formula, source, defect level above the valence band [eV]
"Si (dominant recombination level, n-type, electron irradiated, for divacancy)", experimental, 0.71
"Ge (acceptor, 0/-, substitutional, for Au)", experimental, 0.15
Si (for interstitial carbon-interstitial oxygen pair), experimental, 0.36
Si (for Co), experimental, 0.29
"GaAs (F-43m, zincblende, double donor, (+/++) transition, p-type material, for As antisite-related EL2)", experimental, 0.5
"Si (deep donor, for Au)", experimental, 0.35
"Si (donor, emission activation energy, T^2 prefactor, field 1e4 V/cm, for Co)", experimental, 0.352
"GaAs (acceptor, substitutional, for Co, 4.2 K)", experimental, 0.14
"Ge (double acceptor, second ionisation level, for Zn)", experimental, 0.09
"Ge (acceptor, for Mn)", experimental, 0.37
"Si (unstable level, disappears after weeks at room temperature, for O)", experimental, 0.41
"Si (donor (0/+), activation enthalpy, p-type, for Ni)", experimental, 0.16
"GaAs (in degenerate Ge-doped n-type layers grown from gold-rich melt, for Au-Ge complex)", experimental, 0.16
"Si (donor, 0/+, supposedly substitutional, for Ag)", experimental, 0.34
"ZnSe (acceptor, Se site, first of two levels, for Sb)", experimental, 0.7
"GaAs (double donor, second donor level (++/+), for As antisite (EL2))", experimental, 0.5
"SiC (P63mc, 4H, boron-related D center, epitaxial layer, for B)", experimental, 0.55
Si (for interstitial B-substitutional B pair), experimental, 0.3
"Al0.73Ga0.27As (deep acceptor on Ga site, thermal activation energy, hole emission from 5E ground state, alloy-broadened level, for Fe, 270 to 340 K)", experimental, 0.755
"GaAs (acceptor, Ga site, for Be)", experimental, 0.028
"GaAs (from fitting over temperature range, for Cr, 4 to 300 K)", experimental, 0.74
"InSb (acceptor, electron-irradiated, tentative defect assignment, for In vacancy-interstitial pair)", experimental, 0.04
"Ge (acceptor, lower of two levels, for vacancy-oxygen pair)", experimental, 0.27
"GaN (film, C on N site, +1/0 transition, MOCVD p-type, for C)", experimental, 0.29
"Si (interstitial C, donor, for C)", experimental, 0.27
"Si (acceptor, 0/- transition, thermal activation energy, for CuH2 complex)", experimental, 0.27
"Si (acceptor, Zn- (first) level, for Zn)", experimental, 0.31
"GaAs (double donor, D+/D++ level, p-type, optical onset, for As antisite)", experimental, 0.52
"Si (interstitial Ti, dilute limit, for Ti)", experimental, 0.29
"Si (acceptor, thermal activation energy, for Tl)", experimental, 0.26
"GaSb (F-43m, zincblende, acceptor, approximate, for Ge)", experimental, 0.009
"Ge (acceptor, approximate activation energy, for Hg)", experimental, 0.1